Experimental results

As measured, AgBi3S5 is found to have a density of 6.8 g/cm³.

As measured, NiTe2 (P-3m1, melonite, calculated from X-ray cell) is found to have a density of 7.73 g/cm³.

As measured, Ba2HgS3 (orthorhombic) is found to have a density of 5.65 g/cm³.

As measured, Cs2SnAs2Se9 (monoclinic) is found to have a density of 4.761 g/cm³.

As measured, Cs2B6O10 (orthorhombic) is found to have a density of 3.39 g/cm³.

HfP (hexagonal, theoretical (X-ray) density) was studied experimentally, and its density equals 9.78 g/cm³.

As measured, Dy6Ge2.5S14 (hexagonal, experimental density) is found to have a density of 5.52 g/cm³.

Zr(IO3)4 (tetragonal, 298 K) was studied experimentally, and its density equals 5 g/cm³.